By experiment, one obtains for Si (donor, for Li) a defect level below the conduction band of 0.034 eV. Measurements on GaAs (Cr2+ to Cr3+ transition, optical threshold, semi-insulating Cr- and Si-doped, for Cr, 2 K) yield a defect level below the conduction band of 0.8 eV.